formula & method & Seebeck coefficient [μV/K] \\
\hline
Cu (500 K) & experiment & 2.8 \\
V6O11 (metallic phase above the metal-semiconductor transition, rounded characteristic value) & experiment & -10 \\
Ni3B (290 K) & experiment & -11 \\
Ge0.3Si0.7 (1.5e+20 carriers per cm³, n-type, P-doped, 773 K) & experiment & -227 \\
Cu (900 K) & experiment & 5.2 \\
Zn0.98Al0.02O (ceramic, 9.3e+19 carriers per cm³, wurtzite, nominal composition, c-axis textured ceramic, along c) & experiment & -97 \\
Cu (older Pb reference scale, 300 K) & experiment & 1.9 \\
Fe0.995Ir0.005Si2 (1.1e+20 carriers per cm³, β, n-type, carrier density measured at 300 K, 568 K) & experiment & -428 \\
CeC2 & experiment & -0.2 \\
Bi2Se3 (film, 7.4e+19 carriers per cm³, n-type, layered hexagonal platelet PLD film, 298 K) & experiment & -76 \\
Mo (1600 K) & experiment & 12 \\
Ce2C3 (293 K) & experiment & -2.2 \\
Ag (Fm-3m, fcc) & experiment & 1.4 \\
Rh (73 K) & experiment & 1.8 \\
VO0.85 (Fm-3m, NaCl type) & experiment & -11 \\
Pd3B & experiment & -7.2 \\
Tl (300 K) & experiment & 0.3 \\
Pd (1073 K) & experiment & -35 \\
Nb (200 K) & experiment & 0.65 \\
NbSi2 & experiment & 14 \\
In (tetragonal, 273 K) & experiment & 1.2 \\
Ni (older Pb reference scale, 150 K) & experiment & -11 \\
Zn (P63/mmc, hcp, in the basal plane) & experiment & 2.1 \\
Cu2GeTe3 (metallic, 298 K) & experiment & 10 \\